- CoO (chemical diffusion coefficient, Li-doped x=0.00513, in air, for Co, 1273 K): diffusion coefficient (measured) 3.7e-07 cm²/s
- AgBr (self-diffusion, for Ag, 500 K): diffusion coefficient (measured) 1.35e-08 cm²/s
- Cu (for Zn, 1322 K): diffusion coefficient (measured) 1e-08 cm²/s
- Co1.11Fe1.89O4 (self-diffusion, depends on oxygen pressure, for Co, 1403 K): diffusion coefficient (measured) 5e-11 cm²/s
- UO2 (effective, from in-pile release analysis, for Kr, 1042 K): diffusion coefficient (measured) 4.5e-17 cm²/s
- AgBr (0-0.1 mol% Cd, for Cd, 672 K): diffusion coefficient (measured) 8.3e-08 cm²/s
- Si (for Mo, 1273 K): diffusion coefficient (measured) 2e-10 cm²/s
- Co0.8Ga0.1333O (polycrystal, tracer diffusion, 90-95% dense, for Co, 1783 K): diffusion coefficient (measured) 3.19e-07 cm²/s